Experimental results

SnO2 (P42/mnm, at 589 nm, cassiterite) | measured | birefringence 0.09
Cu6(Si6O18)(H2O)6 (at 589 nm, dioptase) | measured | birefringence 0.05
MgCO3 (at 589 nm, magnesite, uniaxial negative) | measured | birefringence 0.191
KAlSiO4 (at 589 nm, kaliophilite) | measured | birefringence 0.005
LiNaCO3 (triclinic, approximate) | measured | birefringence 0.126
KAlSi3O8 (at 589 nm, orthoclase) | measured | birefringence 0.008
SrSO4 (at 589 nm, celestine, gamma minus alpha) | measured | birefringence 0.009
CaMgSi2O6 (at 589 nm, diopside, natural mineral, gamma minus alpha) | measured | birefringence 0.03
PbSO4 (at 589 nm, anglesite) | measured | birefringence 0.017
KAlSi3O8 (at 589 nm, microcline (amazonite)) | measured | birefringence 0.008
Al2SiO5 (andalusite, average value for the natural mineral) | measured | birefringence 0.01
Na3AlF6 (at 589 nm, cryolite, monoclinic, maximum birefringence) | measured | birefringence 0.001
Mg(OH)2 (brucite, optically positive) | measured | birefringence 0.021
ZrSiO4 (I41/amd, at 589 nm, zircon, natural gem) | measured | birefringence 0.059
K2Mg(SO4)2(H2O)6 (picromerite) | measured | birefringence 0.015
SiC (visible) | measured | birefringence 0.043
Al2SiO5 (at 589 nm, andalusite) | measured | birefringence 0.011
KSrCO3F (P-62m, at 450.2 nm) | measured | birefringence 0.1145
LiAlSi2O6 (spodumene, natural gem material) | measured | birefringence 0.015
NaCaB5O6(OH)6(H2O)5 (at 589 nm, ulexite) | measured | birefringence 0.02
Al2Si2O5(OH)4 (at 589 nm, kaolin) | measured | birefringence 0.006
ZnCO3 (R-3c, at 589 nm, smithsonite) | measured | birefringence 0.228
BaB2O4 (R3c, at 546 nm, β) | measured | birefringence 0.118
Zn2MnSiO4(OH)2 (hodgkinsonite) | measured | birefringence 0.024